Measured properties

Task: give the experimental result for HNaBeSi3O8 (epididymite).
Answer: unit cell a = 12.74 Å, b = 13.63 Å, c = 7.33 Å

Task: give the experimental result for Sn2Fe (I4/mcm, C16 type).
Answer: unit cell a = 6.53 Å, c = 5.32 Å

Task: give the experimental result for CdNd (Pm-3m, CsCl type, 298 K).
Answer: unit cell a = 3.819 Å

Task: give the experimental result for CuAl2Pb(SO4)2(OH)6 (osarizawaite, hexagonal setting).
Answer: unit cell c = 17.25 Å

Q: What unit cell has been measured for Mn0.975NiGe (orthorhombic ordered Co2P type, 298 K)?
A: a = 6.027 Å, b = 3.758 Å, c = 7.071 Å.

Q: What unit cell has been measured for RuSr2Gd1.5Ce0.5Cu2O10 (I4/mmm, polycrystal, Ru-1222, oxygen-deficient O10-δ, nominal Ce content, 75% 1222 phase)?
A: c = 28.59 Å.

Q: What unit cell has been measured for Fe23C3B3 (Fm-3m, Cr23C6 type, boron-rich side, approximate composition)?
A: a = 10.63 Å.

Task: give the experimental result for MnB (orthorhombic).
Answer: unit cell a = 5.56 Å, b = 2.977 Å, c = 4.145 Å

Task: give the experimental result for Pb4(OH)4Pb(S2O3)3 (hexathioplumbite, hexagonal).
Answer: unit cell a = 10.721 Å, c = 8.654 Å

Task: give the experimental result for Na2GeS3 (monoclinic).
Answer: unit cell a = 6.97 Å

Q: What unit cell has been measured for Ta3P (P42/n, Ti3P type)?
A: a = 10.154 Å, c = 5.012 Å.

Q: What unit cell has been measured for CdSe (hexagonal)?
A: a = 4.298 Å, c = 7.015 Å.

Q: What unit cell has been measured for MoNi (δ)?
A: a = 9.108 Å, b = 9.108 Å, c = 8.852 Å.

Task: give the experimental result for VN.
Answer: unit cell a = 4.132 Å

Q: What unit cell has been measured for MnTe (P63/mmc, NiAs type (B8))?
A: a = 4.146 Å, c = 6.709 Å.

Q: What unit cell has been measured for MgMoO4?
A: a = 10.281 Å, b = 9.291 Å, c = 7.03 Å.